{"formula": "Au (film, ballistic, hot electrons about 0.85 eV above Fermi level, not Fermi-level electrons, 105 K)", "source": "lab-measured", "electron mean free path [nm]": 35.7}
{"formula": "Au (film, 293 K)", "source": "lab-measured", "electron mean free path [nm]": 40}